[lab-measured] PbS (Pb excess 1e18 per cm3, n-type, for Pb, 773 to 1073 K): activation energy of diffusion = 31 kcal/mol
[lab-measured] Ta (bcc, about 1 at% O, for O, 523 to 723 K): activation energy of diffusion = 27 kcal/mol